$E_g$(Ga2Te3) = 1.1 eV.

It takes around 0.35 eV to lift an electron across the energy gap of BaGa2Sb2.